As measured, Pd (298 K) is found to have a cohesive energy of 90 kcal/mol.
Sn (β (tetragonal), enthalpy of atomization, 298 K) was studied experimentally, and its cohesive energy equals 72 kcal/mol.